## KNO3
Experimental results
melting point: 335 °C

## NH4Al(SO4)2(H2O)12 (congruent)
Experimental results
melting point: 95 °C

## Be (99.5% pure)
Experimental results
melting point: 1280 °C

## MoC
Experimental results
melting point: 2690 °C

## Ni3Al
Experimental results
melting point: 1390 °C

## CsNO3
Experimental results
melting point: 407 °C

## In0.53Ga0.47As (F-43m, zincblende, approximate)
Experimental results
melting point: 1100 °C

## (UCl3)2UF4 (incongruent)
Experimental results
melting point: 625 °C

## N (solid)
Experimental results
melting point: -211 °C

## SrHo2S4 (orthorhombic)
Experimental results
melting point: 1930 °C

## BeCl2 (anhydrous)
Experimental results
melting point: 405 °C

## NbO1.006 (congruent)
Experimental results
melting point: 1940 °C

## GeFeSeTe (cubic, congruent)
Experimental results
melting point: 875 °C

## Te
Experimental results
melting point: 452.2 °C

## VC
Experimental results
melting point: 2750 °C

## TlGeTe3 (incongruent)
Experimental results
melting point: 330 °C

## FeO
Experimental results
melting point: 1380 °C

## Ti0.55C0.45 (maximum melting point, at 45 at.% C)
Experimental results
melting point: 3070 °C

## KF(H2O)2
Experimental results
melting point: 41 °C

## Li3OCl (anti-perovskite)
Experimental results
melting point: 282 °C

## PbSnO3
Experimental results
melting point: 1115 °C

## MoSi2 (I4/mmm, tetragonal)
Experimental results
melting point: 2030 °C

## Mo2NiB2
Experimental results
melting point: 1430 °C

## Ca(NO3)2(H2O)4 (α, congruent melting of the hydrate)
Experimental results
melting point: 42.7 °C